For vanadium tetrasulphide (VS4), the bandgap is around 1.0 eV. V6C5 has no bandgap: it is a metal.